The bandgap is 0 eV for OsTi and 0.2 eV for Sb2Os.